According to lab measurements, SiCl2F2 has a melting point of -139.7 °C.
In the laboratory, AgSbSe2 shows a melting point of 636 °C.
According to lab measurements, KCr(SO4)2(H2O)12 (cubic alum, incongruent) has a melting point of 89 °C.
According to lab measurements, SiBrCl2F has a melting point of -112.3 °C.
According to lab measurements, Al0.5Ga0.5Sb has a melting point of 955 °C.
According to lab measurements, CuGaSe2 has a melting point of 1040 °C.
According to lab measurements, COF2 has a melting point of -114 °C.
According to lab measurements, Nb (approximate) has a melting point of 2500 °C.
In the laboratory, Cu2Ga4Te7 (F-43m, sphalerite) shows a melting point of 874 °C.
According to lab measurements, LiBr (Fm-3m) has a melting point of 551 °C.
In the laboratory, MoNi (incongruent (peritectic)) shows a melting point of 1345 °C.
According to lab measurements, WB4 (incongruent) has a melting point of 2020 °C.
In the laboratory, Ra shows a melting point of 700 °C.
According to lab measurements, Al9Co2 (incongruent, equilibrium peritectic temperature) has a melting point of 970 °C.
In the laboratory, Y5Si4 shows a melting point of 1840 °C.
In the laboratory, SnBr2 shows a melting point of 227 °C.